Measured properties

SiAs2 was studied experimentally, and its melting point equals 944 °C.
As measured, BiI3 (R-3, trigonal, D0_5 type) is found to have a melting point of 408 °C.